Ca3Mn(SO4)2(OH)6(H2O)3 (at 589 nm, despujolsite, in the basal plane) | experimental | refractive index 1.656